Laboratory data

Measurements on HfO2 (film, orthorhombic (o-III), Y-doped, content not stated; epitaxial film) yield a ferroelectric Curie temperature of 460 °C.